CuBr | measured | electron mass 0.3 m_e
InAs (1e+17 carriers per cm³, n-type, liquid-nitrogen temperature, 77 K) | measured | electron mass 0.03 m_e
PbSe (Fm-3m, NaCl type, transverse, 300 K) | measured | electron mass 0.047 m_e
InSb | measured | electron mass 0.0145 m_e